According to lab measurements, LiH3(SeO3)2 (298 K) has a piezoelectric coefficient d35 of 53.2 pC/N.